C (Fd-3m, diamond) | lab-measured | Vickers hardness 115 GPa
Mg (P63/mmc, hcp, Meyer hardness, 1.08 HV) | lab-measured | Vickers hardness 0.32 GPa
Si3N4 (ceramic, hot-pressed, density 3.12 g/cm3, 298 K) | lab-measured | Vickers hardness 18 GPa
WC | lab-measured | Vickers hardness 24 GPa
Nb2AlC (polycrystal, 211 MAX phase, load 300 N, grain size 17 um) | lab-measured | Vickers hardness 4.5 GPa
Si3N4 (P31c, (0001) face, α, basal plane, 298 K) | lab-measured | Vickers hardness 25 GPa
Nb (293 K) | lab-measured | Vickers hardness 1.7 GPa
Ti (HV5, 99.96% purity, after 10 dilatometer heating cycles) | lab-measured | Vickers hardness 1.6 GPa